compound & method & standard entropy [J/(mol K)] \\
\hline
Pb5Bi12Se23 (298 K) & experiment & 2000 \\
Ca4Al2(SO4)(OH)12(H2O)6 (298 K) & experiment & 821 \\